Values from experiment

By experiment, one obtains for U (polycrystal, alpha, for U, 853 to 923 K) a diffusion prefactor D0 of 0.002 cm²/s.
By experiment, one obtains for Zr (polycrystal, β, for V, 1143 to 1473 K) a diffusion prefactor D0 of 0.00759 cm²/s.